Values from experiment

Measurements on LiNbO3 (remnant polarization) yield a spontaneous polarisation of 71 μC/cm². Measurements on KH2AsO4 (KH2PO4 type, along c) yield a spontaneous polarisation of 5 μC/cm². Measurements on Zn0.94Li0.06O (P63mc, ceramic, wurtzite, corrected for ceramic grain orientation, along c) yield a spontaneous polarisation of 0.9 μC/cm². Measurements on LiTaO3 (R3c, LiNbO3 type, congruent composition, approximate, along c) yield a spontaneous polarisation of 50 μC/cm².